| compound | linear thermal expansion coefficient [10⁻⁶/K], experimental |
|---|---|
| Cu0.805Zn0.195 (α (fcc), 80-20 brass by weight, 293 to 473 K) | 19 |
| Al2O3 (R-3c, corundum (α), along c, 296 to 2298 K) | 8.3 |
| Sc2O3 (293 to 2073 K) | 7.7 |
| Cu (typical building material) | 18 |